Measured properties

Kr (Fm-3m, fcc (A1), 82 K) by measurement -> density 3 g/cm³
Pb3Cu(CrO4)(SiO3)(OH)4(H2O)2 (macquartite, measured specific gravity) by measurement -> density 5.5 g/cm³
Al4C3 (hexagonal, 298 K) by measurement -> density 3 g/cm³
GaN (wurtzite, 300 K) by measurement -> density 6.1 g/cm³